Experimental results

When La0.7Sr0.3MnO3 (film, strained epitaxial film on SrTiO3(001), with oxide islands and Ruddlesden-Popper inclusions) is measured, the saturation magnetisation is 0.74 T.